Reported measurements

Researchers measured LiInS2 (at 600 nm, along a) and found that its refractive index is 2.2455.
When Pt(NH3)2(NO2)2 (at 589 nm, least principal value) is measured, the refractive index is 1.711.
When KBr (at 9724 nm, 295.15 K) is measured, the refractive index is 1.527.
Researchers measured NH4H2PO4 (at 1014 nm, in the basal plane, 293 K) and found that its refractive index is 1.5084.
Researchers measured Fe(UO2)2(AsO4)2(H2O)8 (at 589 nm, metakahlerite, in the basal plane) and found that its refractive index is 1.642.
When Ge (at 12000 nm) is measured, the refractive index is 4.0028.
Researchers measured SiO2 (at 8000 nm, quartz, along c) and found that its refractive index is 0.39076.
Researchers measured KCl (at 768 nm) and found that its refractive index is 1.484.
Researchers measured LiNO3 (at 589 nm, trigonal, greatest principal value) and found that its refractive index is 1.737.
Researchers measured KH2PO4 (at 546 nm, KDP, in the basal plane) and found that its refractive index is 1.5115.
When Na6(CO3)(SO4)2 (at 589 nm, burkeite, artificial material, least principal value) is measured, the refractive index is 1.45.
When Mg16Fe4(SiO4)10 (at 589 nm, olivine, middle principal value) is measured, the refractive index is 1.692.
When SiO2 (at 589 nm, tridymite, middle principal value) is measured, the refractive index is 1.475.
Researchers measured AgBr (long-wavelength electronic limit n_inf, extrapolated) and found that its refractive index is 2.166.
Researchers measured Ca3Al2O6(H2O)8 (at 589 nm, in the basal plane) and found that its refractive index is 1.522.
When (NH4)2Ca(SO4)2(H2O) (at 589 nm, least principal value) is measured, the refractive index is 1.518.
When Cs2Mg(SO4)2(H2O)6 (at 656.3 nm, monoclinic Tutton's salt, middle principal value) is measured, the refractive index is 1.4834.
Researchers measured Pb2Ca7Si6O14(OH)10(SO4)2 (at 589 nm, roeblingite, greatest principal value) and found that its refractive index is 1.66.
When Mg3(NH4)2(PO3OH)4(H2O)8 (P-1, at 589 nm, hannayite, greatest principal value) is measured, the refractive index is 1.539.
When Pb2Ca6(SO4)2(OH)2(H2O)4Mn(Si3O9)2 (C2/m, at 589 nm, roeblingite, middle principal value) is measured, the refractive index is 1.66.
When LiAlSi2O6 is measured, the refractive index is 1.6.
Researchers measured Mg3Si4O10(OH)2 (powder, talc, average index, filler grade) and found that its refractive index is 1.59.
When Ag3AsS3 (at 1530 nm, proustite, along c, 293 K) is measured, the refractive index is 2.5485.
When Cs2Mn(SO4)2(H2O)6 (at 434 nm, greatest principal value) is measured, the refractive index is 1.5129.
When PbMoO4 (at 633 nm) is measured, the refractive index is 2.386.
When MgF2 (P42/mnm, at 589 nm, sellaite, along c) is measured, the refractive index is 1.3895.
When Pb3MgNb2O9 (at 630 nm, zero electric field, 298 K) is measured, the refractive index is 2.56.
When RbFe(SO4)2(H2O)12 (at 431 nm, alum, relative to air, 280 to 293 K) is measured, the refractive index is 1.497.
When Al2O3 (at 589 nm, corundum, ruby, Cr-doped, greatest principal value) is measured, the refractive index is 1.772.
Researchers measured ThO2 (at 589 nm, thorianite, natural mineral, minor U and rare earths) and found that its refractive index is 2.2.
When Ti (at 10600 nm, 298 K) is measured, the refractive index is 8.24.
Researchers measured KAl3Si3O10(OH)2 (at 589 nm, muscovite, natural, probable minor ferrophengite admixture, least principal value) and found that its refractive index is 1.564.